In the laboratory, Si3N4 (at 589.3 nm, hexagonal) shows a refractive index of 2.04. In the laboratory, K2Ce(NO3)5(H2O)2 (at 400.5 nm, middle principal value) shows a refractive index of 1.5775. In the laboratory, Te (film, at 6000 nm, evaporated) shows a refractive index of 4.9. According to lab measurements, LiNbO3 (R3c, at 4000 nm, congruent composition, along c) has a refractive index of 2.0564. According to lab measurements, Mg2SiO4 (at 589 nm, forsterite, synthetic, cobalt-doped, least principal value) has a refractive index of 1.635. In the laboratory, W (at 633 nm) shows a refractive index of 3.6412. According to lab measurements, MgF2 (at 200 nm, in the basal plane) has a refractive index of 1.423. In the laboratory, KNO3 (at 589.3 nm, niter, least principal value, 293 K) shows a refractive index of 1.3346. According to lab measurements, Na4Mg2(SO4)4(H2O)5 (at 589 nm, loeweite, single listed index) has a refractive index of 1.49. In the laboratory, AlN (P63mc, wurtzite, 300 K) shows a refractive index of 1.99. According to lab measurements, CdS (at 1150 nm, in the basal plane) has a refractive index of 2.32. In the laboratory, KAlSi3O8 (at 589 nm, microcline, greatest principal value) shows a refractive index of 1.53.